Cu0.99Si0.01 (interdiffusion, for Si, 973 to 1078 K) | experimental | diffusion prefactor D0 0.19 cm²/s
Fe0.9Ni0.1 (for Fe, 1223 to 1473 K) | experimental | diffusion prefactor D0 0.5 cm²/s
Al2O3 (polycrystal, above 1450 C, for O) | experimental | diffusion prefactor D0 0.2 cm²/s
U (polycrystal, γ, for Cr, 1117 to 1221 K) | experimental | diffusion prefactor D0 0.002 cm²/s
CoCr2O4 (spinel, for Cr) | experimental | diffusion prefactor D0 300 cm²/s
Si (interstitial Ti, for Ti) | experimental | diffusion prefactor D0 0.015 cm²/s
Cr0.2Ni0.8 (polycrystal, for Cr, 1373 to 1543 K) | experimental | diffusion prefactor D0 1.9 cm²/s
Ti (Im-3m, β, below about 1200 C, for V) | experimental | diffusion prefactor D0 0.001 cm²/s
Cr0.218Fe0.168Ni0.614 (polycrystal, for Fe, 1286 to 1536 K) | experimental | diffusion prefactor D0 2.2 cm²/s
Pt (fcc, for Pt) | experimental | diffusion prefactor D0 0.33 cm²/s
Si (for Fe, 1300 to 1600 K) | experimental | diffusion prefactor D0 0.0062 cm²/s
Be (P63/mmc, hcp, for Be, 923 to 1473 K) | experimental | diffusion prefactor D0 0.36 cm²/s
V (for N, 333 to 2108 K) | experimental | diffusion prefactor D0 0.042 cm²/s
Si (directionally cast n-type bicrystal, for O, 873 to 1173 K) | experimental | diffusion prefactor D0 0.27 cm²/s
Li (polycrystal, 92.5% purity, for In, 353 to 448 K) | experimental | diffusion prefactor D0 0.39 cm²/s
Fe0.9947V0.0053 (polycrystal, γ, for Fe, 1373 to 1573 K) | experimental | diffusion prefactor D0 1.5 cm²/s
Fe0.9901Cr0.0099 (14C tracer, for C, 773 to 1073 K) | experimental | diffusion prefactor D0 16 cm²/s
SiO2 (amorphous, for Na, 453 to 673 K) | experimental | diffusion prefactor D0 5 cm²/s
Fe0.9885Mo0.0115 (α, chemical interdiffusion, 1.1-1.2 at% Mo, for Mo, 1203 to 1533 K) | experimental | diffusion prefactor D0 3.5 cm²/s
Be (P63/mmc, hcp, for Be, along c) | experimental | diffusion prefactor D0 0.68 cm²/s
Pd (fcc, dilute limit, lower of two temperature ranges, for H) | experimental | diffusion prefactor D0 4.2e-05 cm²/s
Mg (hcp, self-diffusion, for Mg, in the basal plane) | experimental | diffusion prefactor D0 1.5 cm²/s
Ge (for Ga) | experimental | diffusion prefactor D0 140 cm²/s
CsCl (vacancies plus vacancy pairs, for Cl, 633 to 733 K) | experimental | diffusion prefactor D0 1.6 cm²/s